Laboratory data

Mo3C2 (hP10) by measurement -> unit cell a = 3.01 Å, c = 14.64 Å